Values from experiment

Al (Fm-3m, fcc, for Al-Al, 298 K) | experimental | bond length 2.863 Å
Cs11O3Rb (Pmn21, mean, Cs coordinated by two O, for Cs-O) | experimental | bond length 2.93 Å
B (R-3m, β-rhombohedral, short B(13)-B(15) distance, B(13) site partially occupied, for B-B) | experimental | bond length 1.684 Å
RuSb2 (Pnnm, powder, marcasite, two of the six bonds, for Ru-Sb) | experimental | bond length 2.628 Å
Ta6Cl15 (Ia-3d, within Ta6 cluster, for Ta-Ta) | experimental | bond length 2.92 Å
Pd5B2 (C2/c, Mn5C2 type, shortest, for Pd-Pd) | experimental | bond length 2.7 Å
C (monolayer, graphene, for C-C) | experimental | bond length 1.4 Å
Tc (for Tc-Tc) | experimental | bond length 2.7 Å
Nd0.5Ca0.3Sr0.2MnO3 (Pnma, powder, orthorhombic perovskite, for Mn-O, 298 K) | experimental | bond length 1.961 Å
SrSe (for Sr-Se) | experimental | bond length 3.11 Å
SnCl4(SeOCl2)2 (short covalent Se-Cl bond, trans to a 3.01 A contact, for Se-Cl) | experimental | bond length 2.132 Å
CrCl2 (equatorial, Jahn-Teller elongated octahedron, for Cr-Cl) | experimental | bond length 2.4 Å
Fe5PB2 (I4/mcm, Cr5B3 type, for Fe-B) | experimental | bond length 2.15 Å
Ca (for Ca-Ca) | experimental | bond length 3.93 Å
FePb4Sb6S14 (jamesonite, shortest bond at Sb(II) site, for Sb-S) | experimental | bond length 2.43 Å
Mg0.76Fe1.24SiO4 (Pnma, olivine, mean over M1 and M2 octahedra, for (Mg,Fe)-O, 297 K) | experimental | bond length 2.151 Å
NaAlSi3O8 (low albite, mean over T2m tetrahedron, Amelia, for Si-O) | experimental | bond length 1.615 Å
KFeF3 (cubic, approximate, for Fe-F) | experimental | bond length 2.06 Å
Tl2O3 (Ia-3, avicennite (bixbyite type), for Tl-O) | experimental | bond length 2.14 Å
KHSeO4 (Pbca, shortest Se-O bond, Se(1)-O(14), for Se-O) | experimental | bond length 1.589 Å
Mg2P2O7 (α, average, bridging O, for P-O) | experimental | bond length 1.59 Å
P4O10 (R3c, H-form, rhombohedral, unshared (terminal) oxygen, first of two distinct bonds, for P-O) | experimental | bond length 1.41 Å
Bi (solid, listed as at melting point, for Bi-Bi) | experimental | bond length 3.09 Å
TeO2 (α, equatorial, shortest Te-O, for Te-O) | experimental | bond length 1.9 Å